Values from experiment

[measured] Ti0.984Co0.016 (polycrystal, for Ti, 1233 to 1777 K): diffusion prefactor D0 = 0.0013 cm²/s
[measured] Pb (for Sn): diffusion prefactor D0 = 4.1 cm²/s
[measured] Zn0.9943Ag0.0057 (for Zn, in the basal plane, 593 to 688 K): diffusion prefactor D0 = 0.22 cm²/s
[measured] Mo0.0294Ni0.9706 (polycrystal, for C, 873 to 1173 K): diffusion prefactor D0 = 1 cm²/s
[measured] Au0.2Ni0.8 (polycrystal, for Ni): diffusion prefactor D0 = 0.05 cm²/s
[measured] Fe0.9236Si0.0764 (from Zener relaxation, not a diffusion profile, for Si, 773 to 873 K): diffusion prefactor D0 = 625 cm²/s
[measured] TiSi2 (for As, 823 to 1073 K): diffusion prefactor D0 = 5.1e-06 cm²/s
[measured] Ag (for In, 886 to 1209 K): diffusion prefactor D0 = 0.41 cm²/s
[measured] Zr (Im-3m, β, for N, 1193 to 1913 K): diffusion prefactor D0 = 0.015 cm²/s
[measured] Cu (for Cu): diffusion prefactor D0 = 0.35 cm²/s
[measured] SiO2 (amorphous, type 3 silica, for Na, 1013 to 1473 K): diffusion prefactor D0 = 0.0059 cm²/s
[measured] Ti (polycrystal, β, for C, 1223 to 1923 K): diffusion prefactor D0 = 0.0032 cm²/s
[measured] W (Im-3m, bcc, monovacancy term of two-exponential fit, for W, 1700 to 3400 K): diffusion prefactor D0 = 0.04 cm²/s
[measured] Zn (dilute, for Cu, along c, 611 to 688 K): diffusion prefactor D0 = 2.2 cm²/s
[measured] Fe (α, approximate value, for C): diffusion prefactor D0 = 0.02 cm²/s
[measured] GaAs (for Ag): diffusion prefactor D0 = 3.9e-11 cm²/s
[measured] Au0.9Ni0.1 (for Ni, 1153 to 1213 K): diffusion prefactor D0 = 0.8 cm²/s
[measured] AgCl (for Na): diffusion prefactor D0 = 8.8 cm²/s
[measured] Ag (for Ag): diffusion prefactor D0 = 0.44 cm²/s
[measured] Ag2Hg3 (volume diffusion, for Hg, 323 to 375 K): diffusion prefactor D0 = 0.00012 cm²/s
[measured] Cu (polycrystal, for Cu, 1005 to 1145 K): diffusion prefactor D0 = 0.6 cm²/s
[measured] Th (Im-3m, β, bcc, for C, 1713 to 1988 K): diffusion prefactor D0 = 0.022 cm²/s
[measured] Nb (Im-3m, bcc, self-diffusion, for Nb): diffusion prefactor D0 = 1.3 cm²/s
[measured] Fe0.82V0.18 (polycrystal, for Fe, 1153 to 1473 K): diffusion prefactor D0 = 7 cm²/s
[measured] ZnO (for Zn, 1273 to 1523 K): diffusion prefactor D0 = 1.3e-06 cm²/s
[measured] V (bcc, dilute solution, for N): diffusion prefactor D0 = 0.009 cm²/s
[measured] Co (chemical diffusion, 0-17 at% V, for V, 1373 to 1573 K): diffusion prefactor D0 = 0.021 cm²/s
[measured] Er (P63/mmc, hcp (A3), for Er, along c, 1475 to 1685 K): diffusion prefactor D0 = 3.7 cm²/s
[measured] CuZn (β, beta brass, for Zn): diffusion prefactor D0 = 0.024 cm²/s
[measured] Si (neutral-vacancy component only, for Ga): diffusion prefactor D0 = 0.37 cm²/s
[measured] Si (reanalysed data, for C, 1343 to 1673 K): diffusion prefactor D0 = 1.9 cm²/s
[measured] GaAs (for S, 1173 to 1473 K): diffusion prefactor D0 = 0.018 cm²/s